Reported measurements

Measurements on Bi25CoO40 (I23, powder, gamma-Bi2O3 type, for Co) yield an effective paramagnetic moment of 4.6 μB. Measurements on MgMn2O4 (for Mn) yield an effective paramagnetic moment of 4.9 μB. Measurements on LaSrCoO4 (powder, K2NiF4 type, Curie-Weiss fit above 600 K, for Co) yield an effective paramagnetic moment of 6.27 μB. By experiment, one obtains for Co0.15Ni0.85O1.90 (powder, O3, average over Co and Ni, metastable, 150 to 320 K) an effective paramagnetic moment of 1.26 μB. Measurements on Nb50Ni45Fe5 (amorphous, for Fe) yield an effective paramagnetic moment of 1.7 μB. Measurements on Gd (metal, paramagnetic state, for Gd) yield an effective paramagnetic moment of 7.98 μB. By experiment, one obtains for PrRh2Zn20 (Fd-3m, CeCr2Al20 type, for Pr, 30 to 300 K) an effective paramagnetic moment of 3.55 μB. Measurements on Tm2(SO4)3(H2O)8 (for Tm) yield an effective paramagnetic moment of 7 μB. Measurements on ErBi (Fm-3m, NaCl type, for Er) yield an effective paramagnetic moment of 9.4 μB. By experiment, one obtains for Au0.943Mn0.057 (annealed, fit between T0 and 2T0, enhanced by superparamagnetic clustering, for Mn) an effective paramagnetic moment of 11.5 μB. Measurements on CuNbO3F (P-1, triclinic, for Cu) yield an effective paramagnetic moment of 2.04 μB. Measurements on MnO (Fm-3m, NaCl structure, for Mn) yield an effective paramagnetic moment of 5.5 μB.